| composition | unit cell, lab-measured |
|---|---|
| ScRu4B4 (I41/acd, LuRu4B4 type) | a = 7.346 Å, c = 14.895 Å |
| NaMgF3 (perovskite, high-temperature form, above 900 C) | a = 3.955 Å |
| PbTe (recommended, from fit to measured a(T), 300 K) | a = 6.461 Å |
| Nb0.651Rh0.349 (P42/mnm, σ) | a = 9.835 Å, c = 5.083 Å |